Experimental results

## B4C (ceramic, hot pressed, 0.1 kg load)
Measured results
Vickers hardness: 3200 kgf/mm²